Experimental results

| formula | refractive index, lab-measured |
|---|---|
| KCl (at 10600 nm, NaCl type) | 1.45 |
| HgO (at 671 nm, montroydite, least principal value) | 2.37 |
| Al2O3 (R-3c, at 500 nm, sapphire, in the basal plane) | 1.775 |
| ZnGeP2 (at 640 nm, in the basal plane, 300 K) | 3.5052 |
| SiO2 (at 589 nm, melanophlogite (cubic)) | 1.425 |
| Na4Al3Si3O12Cl (at 589 nm, sodalite, natural, blue) | 1.4827 |
| CaB2Si2O8 (at 589 nm, danburite, middle principal value) | 1.634 |
| Na4ClSi3Al3O12 (at 589 nm, sodalite) | 1.4837 |
| CrPO4(H2O)6 (at 589 nm, least principal value) | 1.568 |
| C (Fd-3m, at 486.1 nm, diamond) | 2.4355 |
| CdS | 2.34 |
| ZnSe (at 5000 nm, CVD, Raytheon Raytran) | 2.429 |
| Bi12GeO20 (at 589 nm) | 2.5703 |
| FePO4(H2O)2 (at 589 nm, strengite, greatest principal value) | 1.741 |
| BaSO4 (at 589 nm, middle principal value) | 1.638 |
| Al2SiO5 (at 589 nm, kyanite, anisotropic crystal) | 1.72 |